Laboratory data

Measurements on Si (1.4e+16 carriers per cm³, majority carriers, n-type Czochralski, dopant-compensated) yield an electron mobility of 683 cm²/(V s).

Measurements on In0.53Ga0.47As (film, 5e+15 carriers per cm³, routine MBE layer on InP, 300 K) yield an electron mobility of 10000 cm²/(V s).

Measurements on Ge (film, epitaxial film 0.2 um thick, 300 K) yield an electron mobility of 100 cm²/(V s).

By experiment, one obtains for U3O8 an electron mobility of 0.79 cm²/(V s).

By experiment, one obtains for InP (film, 1.2e+14 carriers per cm³, n-type, VPE-grown, 300 K) an electron mobility of 6060 cm²/(V s).

By experiment, one obtains for SiC (P63mc, 1e+16 carriers per cm³, 6H, donor density 1e16 cm-3, along c) an electron mobility of 60 cm²/(V s).

Measurements on Hg0.775Cd0.225Te (77 K) yield an electron mobility of 100000 cm²/(V s).

By experiment, one obtains for LiZnAs an electron mobility of 4.8 cm²/(V s).

Measurements on Ga2O3 (C2/m, β) yield an electron mobility of 182 cm²/(V s).

Measurements on GaAs (4e+17 carriers per cm³, n-type, Si-doped, melt-grown, Hall, 298 K) yield an electron mobility of 2700 cm²/(V s).

By experiment, one obtains for Cd3As2 (2e+18 carriers per cm³, tetragonal, n-type, approximate, Hall, 297 K) an electron mobility of 15000 cm²/(V s).

By experiment, one obtains for SbSI (290 K) an electron mobility of 50 cm²/(V s).

Measurements on Al0.2Ga0.8N (film, Si-doped n-type, highest value measured, on sapphire, Hall, 298 K) yield an electron mobility of 80 cm²/(V s).

By experiment, one obtains for SnO2 (film, 3.6e+19 carriers per cm³, oxygen-deficient SnOx, sprayed, degenerate n-type) an electron mobility of 6.4 cm²/(V s).

Measurements on Al0.5In0.5P (1e+17 carriers per cm³, n-type, Se-doped, 300 K) yield an electron mobility of 400 cm²/(V s).

By experiment, one obtains for Pb0.78Sn0.22Te (2.3e+19 carriers per cm³, n-type, Bi-doped, 1 mole % in mixture, Hall, 77 K) an electron mobility of 2300 cm²/(V s).

By experiment, one obtains for ZnO (undoped, n-type, 298 K) an electron mobility of 200 cm²/(V s).

Measurements on AgBr (77 K) yield an electron mobility of 210 cm²/(V s).

Measurements on Hg0.795Cd0.205Te (1.7e+14 carriers per cm³, n-type, 77 K) yield an electron mobility of 142000 cm²/(V s).

Measurements on CdS (573 K) yield an electron mobility of 100 cm²/(V s).

By experiment, one obtains for Ge (film, epitaxial film 1 um thick, 300 K) an electron mobility of 600 cm²/(V s).

Measurements on Bi2S3 (ceramic, 2.3e+16 carriers per cm³, undoped, n-type, 94.2% dense, Hall, 298 K) yield an electron mobility of 29.6 cm²/(V s).

Measurements on SnO2 (film, 4.4e+20 carriers per cm³, F-doped (FTO), as-deposited) yield an electron mobility of 14.3 cm²/(V s).

By experiment, one obtains for ZnO (film, 1.6e+18 carriers per cm³, n-type, grown at 60 mTorr oxygen on sapphire, Hall, 80 K) an electron mobility of 8.97 cm²/(V s).